Reported measurements

[measured] KAlSi3O8 (incongruent, to leucite and liquid): melting point = 1150 °C
[measured] In8K5: melting point = 480 °C